Values from experiment

| composition | cohesive energy [kJ/mol], experimental |
|---|---|
| Zn (heat of sublimation) | 131 |
| P (enthalpy of atomization at room temperature, 298 K) | 315 |
| Cs (extrapolated to the melting point) | 78.5 |
| P4O6 (enthalpy of atomisation at 298 K, 298 K) | 4393.7 |
| Th (sublimation enthalpy at 298 K, 298 K) | 602 |
| Zn (sublimation enthalpy to atoms) | 130.4 |
| Be (sublimation enthalpy at 298 K, 298 K) | 324.4 |
| Na3PO4 (298 K) | 3550.7 |
| Au (ccp, heat of atomization at 298 K, 298 K) | 368 |
| Ho (enthalpy of atomisation at 298 K, 298 K) | 300.6 |
| Sr (atomisation enthalpy at 298 K, from standard state, 298 K) | 163.6 |
| Zn (heat of atomization at 298 K, 298 K) | 131 |
| Y (standard atomisation enthalpy) | 431 |
| Nb (standard enthalpy of atomisation) | 774 |
| Co (heat of sublimation) | 425.6 |
| Co | 428.4 |
| Pr (enthalpy of atomization) | 356 |
| Pd (fcc, heat of atomization at 298 K, 298 K) | 390 |
| Y (standard enthalpy of atomisation) | 424.7 |
| Pr (atomisation enthalpy at 298 K, from standard state, 298 K) | 372.8 |
| Mn (sublimation enthalpy) | 285 |
| Ag (enthalpy of atomisation at 298 K, 298 K) | 285 |
| Ti (hcp, atomization enthalpy at 298 K, 298 K) | 471.1 |
| Fe (atomisation enthalpy at 298 K, 298 K) | 418 |